Values from experiment

## NbO2
Measured results
standard entropy: 55 J/(mol K)

## Ge3N4 (298 K)
Measured results
standard entropy: 167 J/(mol K)

## Na2CO3 (298 K)
Measured results
standard entropy: 136 J/(mol K)